{"formula": "NaI (cubic)", "source": "measured", "elastic constant C12 [GPa]": 9.12}
{"formula": "Cu2MnAl (bcc, 298 K)", "source": "measured", "elastic constant C12 [GPa]": 97.3}
{"formula": "LuNi2B2C (77 K)", "source": "measured", "elastic constant C12 [GPa]": 163.4}
{"formula": "Al (300 K)", "source": "measured", "elastic constant C12 [GPa]": 60.8}
{"formula": "Na0.71Ca0.29Al1.29Si2.71O8 (plagioclase, twinned natural crystal, treated as monoclinic)", "source": "measured", "elastic constant C12 [GPa]": 41.7}
{"formula": "Mo (cubic, 273 K)", "source": "measured", "elastic constant C12 [GPa]": 157.8}
{"formula": "Si (Fd-3m, diamond, 888 K)", "source": "measured", "elastic constant C12 [GPa]": 60.5}
{"formula": "CsBr (cubic, 298 K)", "source": "measured", "elastic constant C12 [GPa]": 8.07}
{"formula": "Nb (553 K)", "source": "measured", "elastic constant C12 [GPa]": 120.78}
{"formula": "Ba", "source": "measured", "elastic constant C12 [GPa]": 8}
{"formula": "Ta (Im-3m, bcc, adiabatic, 300 K)", "source": "measured", "elastic constant C12 [GPa]": 157}
{"formula": "Cu0.909Zn0.091 (300 K)", "source": "measured", "elastic constant C12 [GPa]": 113.7}
{"formula": "Re (78 K)", "source": "measured", "elastic constant C12 [GPa]": 267}
{"formula": "LiCl (300 K)", "source": "measured", "elastic constant C12 [GPa]": 22.8}
{"formula": "Cu0.9547Zn0.0453", "source": "measured", "elastic constant C12 [GPa]": 119.2}
{"formula": "ZnS (302 K)", "source": "measured", "elastic constant C12 [GPa]": 59}
{"formula": "CaO (Fm-3m, B1)", "source": "measured", "elastic constant C12 [GPa]": 57.67}
{"formula": "Co (P63/mmc, α (hcp), adiabatic, 298 K)", "source": "measured", "elastic constant C12 [GPa]": 165.12}
{"formula": "CsBr (300 K)", "source": "measured", "elastic constant C12 [GPa]": 8.41}
{"formula": "RbCl (259 K)", "source": "measured", "elastic constant C12 [GPa]": 6.09}
{"formula": "KCl (isothermal, 298 K)", "source": "measured", "elastic constant C12 [GPa]": 6}
{"formula": "YbP (Fm-3m, NaCl structure)", "source": "measured", "elastic constant C12 [GPa]": 150.4}
{"formula": "BaB2O4 (β (trigonal), 298 K)", "source": "measured", "elastic constant C12 [GPa]": 60.3}
{"formula": "Mg2.21Fe0.57Ca0.30Al1.80Cr0.12Si3O12 (garnet, 298 K)", "source": "measured", "elastic constant C12 [GPa]": 108.5}